Experimental results

Measurements on CdP2 (β, tetragonal) yield a temperature slope of the gap of -0.86 meV/K. By experiment, one obtains for CdO a temperature slope of the gap of -0.6 meV/K. By experiment, one obtains for InSb (photoconduction spectral dependence, 5 to 298 K) a temperature slope of the gap of -0.24 meV/K. By experiment, one obtains for PbSe (at L, approximate) a temperature slope of the gap of 0.4 meV/K.